La0.7Sr0.3MnO3 (ceramic, approximate, oxygen content near 3) | lab-measured | Curie temperature 365 K
Ga0.989Mn0.011As (film) | lab-measured | Curie temperature 35 K
NdFeNi4 | lab-measured | Curie temperature 276 K
ErMn2Si2 (Er sublattice ordering; Mn sublattice antiferromagnetic) | lab-measured | Curie temperature 10 K